composition, source, Curie temperature [K]
"Dy2Fe17N2.8 (P63/mmc, Th2Ni17 type)", lab-measured, 725
"ZnMnF6 (R-3, LiSbF6 type)", lab-measured, 9.5